Reported measurements

BaMgAl10O17 (P63/mmc, Eu2+-doped phosphor phase) was studied experimentally, and its unit cell equals a = 5.62 Å, c = 22.62 Å. As measured, Fe3O4 (from fit to thermal expansion data, at 0 C, 273 K) is found to have a unit cell of a = 8.39 Å.